Cr0.25Ni0.45Fe2.3O4 (from saturation magnetisation at 10 K, 10 K) by measurement -> saturation moment per atom 0.3854 μB